In the laboratory, Yb (standard enthalpy of atomization) shows a cohesive energy of 152.1 kJ/mol.
According to lab measurements, Li (Im-3m, bcc, sublimation enthalpy) has a cohesive energy of 159 kJ/mol.
In the laboratory, Ho (P63/mmc, A3) shows a cohesive energy of 302 kJ/mol.
According to lab measurements, Ni (Fm-3m, fcc, standard enthalpy of atomization, 298 K) has a cohesive energy of 430 kJ/mol.
According to lab measurements, Ga has a cohesive energy of 272 kJ/mol.
In the laboratory, V (enthalpy of atomisation at 298.15 K, 298.15 K) shows a cohesive energy of 514.2 kJ/mol.
In the laboratory, Cu (atomization enthalpy at 298 K, not 0 K, 298 K) shows a cohesive energy of 337.4 kJ/mol.
In the laboratory, C (atomisation enthalpy) shows a cohesive energy of 715 kJ/mol.
In the laboratory, Yb (atomisation enthalpy) shows a cohesive energy of 152.3 kJ/mol.
In the laboratory, As shows a cohesive energy of 300 kJ/mol.
According to lab measurements, Ag (standard atomization enthalpy) has a cohesive energy of 289 kJ/mol.
In the laboratory, Fe(OH)2 (298 K) shows a cohesive energy of 1918.9 kJ/mol.
According to lab measurements, Mg (sublimation energy) has a cohesive energy of 145 kJ/mol.
According to lab measurements, Ru (atomisation enthalpy at 298 K, 298 K) has a cohesive energy of 650.6 kJ/mol.
In the laboratory, Rb (enthalpy of atomization at 298.15 K, 298.15 K) shows a cohesive energy of 80.9 kJ/mol.
In the laboratory, Al (enthalpy of atomisation at 298 K, not 0 K, 298 K) shows a cohesive energy of 330.9 kJ/mol.
According to lab measurements, Ge (enthalpy of atomisation at 298 K, from standard state, 298 K) has a cohesive energy of 374.5 kJ/mol.
According to lab measurements, Yb (fcc, heat of sublimation, 298 K) has a cohesive energy of 152.6 kJ/mol.
In the laboratory, P (white, standard enthalpy of atomisation, 298 K) shows a cohesive energy of 315 kJ/mol.
According to lab measurements, Bi (sublimation enthalpy) has a cohesive energy of 209 kJ/mol.
In the laboratory, Nb (standard enthalpy of atomization, 298 K) shows a cohesive energy of 721 kJ/mol.
In the laboratory, Mn (I-43m, α, A12, enthalpy of sublimation at 298 K, 298 K) shows a cohesive energy of 283.3 kJ/mol.
In the laboratory, Ir (fcc, heat of atomization at 298 K, 298 K) shows a cohesive energy of 692 kJ/mol.
In the laboratory, BeF2 (atomization energy of the solid, per formula unit) shows a cohesive energy of 1502 kJ/mol.